{"formula": "Pb2Cu(BO3)2", "source": "measured", "monoclinic angle β [°]": 116}
{"formula": "Fe2(Mo2O7)(SeO3)2(H2O)", "source": "measured", "monoclinic angle β [°]": 132}